compound	bond length (experimental) [Å]
MnAl6 (Cmcm, oC28, for Al-Al)	2.57
FeGe (P6/mmm, B35, shortest Fe-Fe distance, 3f-3f, for Fe-Fe)	2.5
PuFe2 (Fd-3m, Cu2Mg type, Pu-rich, for Fe-Fe)	2.542
LiAl(MoO4)2 (P-1, shortest Al-O distance, for Al-O)	1.88
GdCo5 (shorter of two Gd-Co distances, for Gd-Co)	2.87
La0.992Mn0.992O3 (Pnma, orthorhombic perovskite, shortest of three Mn-O distances, for Mn-O, 300 K)	1.9182
(NH4)2BeF4 (for Be-F)	1.53
RbH2PO4 (I-42d, tetragonal, for P-O, 298 K)	1.541
BaBiO3 (C2/m, type 2 polymorph, monoclinic I2/m, Bi2-O1 bond, for Bi-O, 298 K)	2.186
CuTe2Cl (P21/c, CuTe2Cl type, longer of two bonds in Te chain, for Te-Te)	2.792
Al2Th (P6/mmm, powder, AlB2 type, for Al-Al)	2.54
AlAs (F-43m, zincblende, for Al-As)	2.44
Mn (β, for Mn-Mn)	2.373
(SCl3)(Ti2Cl9) (rhombohedral, bridging Cl, for Ti-Cl)	2.5
CoP3 (Im-3, skutterudite, shorter edge of pnicogen ring, for P-P)	2.24
B2O3 (for B-O)	1.36
NdBa2Cu3O6.85 (Pmmm, orthorhombic, Ba-O(4), O site partially occupied, for Ba-O)	2.906
Be(OH)2 (for Be-O)	1.632
KXeO3F (shortest of three Xe-O bonds, for Xe-O)	1.75
AsI3 (three short bonds, for As-I)	2.59
CrCl2 (Pnnm, CaCl2 type, for Cr-Cl)	2.37
Mn4Si7 (P-4c2, shortest of several inequivalent distances, for Mn-Si)	2.272
NPCl2 (chain polymer, near cis-trans planar chain polymer, for P-N)	1.6
Sr (for Sr-Sr, 298 K)	4.3